Values from experiment

- CrO3: formation enthalpy (lab-measured) -145 kcal/mol
- MgC2 (298 K): formation enthalpy (lab-measured) 21 kcal/mol
- AuCl3 (298 K): formation enthalpy (lab-measured) -28 kcal/mol
- Sc2(SeO3)3 (amorphous, 298 K): formation enthalpy (lab-measured) -661 kcal/mol
- NaNO2: formation enthalpy (lab-measured) -85 kcal/mol